Values from experiment

By experiment, one obtains for La0.8Sr0.2Ga0.8Mg0.2O3 (perovskite, for O, 1123 to 1273 K) an activation energy of ionic conduction of 0.63 eV.
Measurements on ThO2 (apparent, thorium ion conductivity, for Th) yield an activation energy of ionic conduction of 2.3 eV.
Measurements on (ZrO2)0.97(Y2O3)0.03 (ceramic, tetragonal, grain interior, from sigma*T Arrhenius plot, sintered at 1550 C, for O) yield an activation energy of ionic conduction of 0.8739 eV.
By experiment, one obtains for SiO2 (amorphous, film, activation of ion drift mobility, dry oxide, for K) an activation energy of ionic conduction of 1.1 eV.
By experiment, one obtains for La10Si5.4Fe0.6O26.7 (P63/m, apatite, for O, 673 to 823 K) an activation energy of ionic conduction of 0.89 eV.
Measurements on La9SmSi6O27 (P63/m, ceramic, apatite, total conductivity, from Arrhenius plot of sigma T, for O) yield an activation energy of ionic conduction of 0.82 eV.
Measurements on LaF3 (tysonite, extrinsic, for F, along c, 300 to 415 K) yield an activation energy of ionic conduction of 0.43 eV.
By experiment, one obtains for KH2PO4 (below about 180 C, from sigma proportional to exp(-U/kT), for H, along c) an activation energy of ionic conduction of 0.543 eV.
By experiment, one obtains for NaAl11O17 (beta alumina, for Na) an activation energy of ionic conduction of 0.13 eV.
By experiment, one obtains for KBr (intrinsic, for K) an activation energy of ionic conduction of 1.93 eV.
Measurements on SiO2 (amorphous, film, activation energy of ion drift mobility in bulk oxide, for K) yield an activation energy of ionic conduction of 1.09 eV.
Measurements on Na4CaSi3O9 (polycrystal, effective activation energy, for Na) yield an activation energy of ionic conduction of 1.25 eV.